$E_g$(RbTaGeS5) = 1.92 eV.

BiTaO4's band gap is approximately 2.7 eV.

With a band gap of 4.6 eV, LaMg0.6667Ta0.3333O3 is a wide-gap material.

For Ta5Si3, the band gap is zero.

For TaB2, the band gap is zero.

Ta3Rh has a band gap of 0 eV. It is a metal.